Cs₂Hg₆S₇'s bandgap is about 1.63 eV.

Eg(KHgSbSe₃) = 1.85 eV.